{"formula": "ZnSe (donor, for excess Zn)", "source": "measured", "defect level below the conduction band [kcal/mol]": 5.8}
{"formula": "CdS (donor, for excess Cd)", "source": "measured", "defect level below the conduction band [kcal/mol]": 0.7}